Researchers measured BF3NH3 and found that its melting point is 163 °C.

When Na2SiO3(H2O)9 (congruent, hydrate) is measured, the melting point is 47.2 °C.

Researchers measured Au (IPTS-68 scale) and found that its melting point is 1064.4 °C.

When CrSi2 is measured, the melting point is 1475 °C.

When Ca3ZrSi2O9 (incongruent, approximate composition) is measured, the melting point is 1635 °C.

Researchers measured Pb2As2O7 (orthorhombic) and found that its melting point is 802 °C.

Researchers measured W and found that its melting point is 3433 °C.

When Si (polycrystal, heavily doped) is measured, the melting point is 1417 °C.